Measured properties

[measured] Ge (diamond): thermal conductivity = 62.8 W/(m K)
[measured] ZrO2 (ceramic, typical value): thermal conductivity = 3 W/(m K)